Measured properties

- Cd (for Zn, along c, 428 to 593 K): activation energy of diffusion (measured) 18.03 kcal/mol
- Ca5(PO4)3F (fluorapatite, chemical diffusion from silicate melt, for Pb, 1173 to 1523 K): activation energy of diffusion (measured) 70 kcal/mol
- Pd0.9Ni0.1 (for T): activation energy of diffusion (measured) 5.6 kcal/mol
- NaCl (pure NaCl, for Na): activation energy of diffusion (measured) 41 kcal/mol
- Pb2SiO4 (just below melting point, for Pb): activation energy of diffusion (measured) 47 kcal/mol
- UO2 (Fm-3m, fluorite, lattice diffusion, short-circuit and surface artifacts excluded, for U): activation energy of diffusion (measured) 130 kcal/mol
- C (for U, along c, 1673 to 2093 K): activation energy of diffusion (measured) 129.5 kcal/mol
- Zn (P63/mmc, hcp, for Zn, in the basal plane, 513 to 691 K): activation energy of diffusion (measured) 23 kcal/mol
- Hf (polycrystal, β, 97.9% pure, for Hf, 2068 to 2268 K): activation energy of diffusion (measured) 38.7 kcal/mol
- Ti0.7V0.3 (polycrystal, for U, 1173 to 1673 K): activation energy of diffusion (measured) 46.7 kcal/mol
- Mg (chemical diffusion, dilute Be, for Be, 773 to 873 K): activation energy of diffusion (measured) 37.49 kcal/mol
- NbC (approximate, within the NbC homogeneity range, for C, 2773 to 2973 K): activation energy of diffusion (measured) 75.6 kcal/mol
- ThO2 (for Th): activation energy of diffusion (measured) 149.5 kcal/mol
- Cu (for Mn): activation energy of diffusion (measured) 44 kcal/mol
- Ti (polycrystal, β, for Mn, 1173 to 1873 K): activation energy of diffusion (measured) 33.7 kcal/mol
- Ge (for Fe, 973 to 1173 K): activation energy of diffusion (measured) 24.9 kcal/mol
- Bi2Te3 (C33, for Ag, along c, 543 to 813 K): activation energy of diffusion (measured) 21.2 kcal/mol
- Fe (Im-3m, α, Arrhenius fit to combined anelastic and conventional data, for C, 273 to 1138 K): activation energy of diffusion (measured) 20.6 kcal/mol
- Ti (polycrystal, β, high-activation-energy term of two-exponential fit, for P, 1218 to 1873 K): activation energy of diffusion (measured) 56.5 kcal/mol
- U (polycrystal, β, for U, 963 to 1023 K): activation energy of diffusion (measured) 44.2 kcal/mol
- Tl2Se (pseudo-hexagonal, for Se, 423 to 573 K): activation energy of diffusion (measured) 13.4 kcal/mol
- Zr0.9564Sn0.0436 (for Sn, 1273 to 1523 K): activation energy of diffusion (measured) 52 kcal/mol
- Pd0.85Ni0.15 (for T): activation energy of diffusion (measured) 5.7 kcal/mol
- La (for La): activation energy of diffusion (measured) 40.8 kcal/mol